| composition | unit cell, experimental |
|---|---|
| Mg1.1Fe1.8Sn0.1O4 (Fd-3m, spinel) | a = 8.41 Å |
| KMg3AlSi3O10(OH)2 (phlogopite) | a = 5.32 Å, b = 9.21 Å, c = 10.31 Å |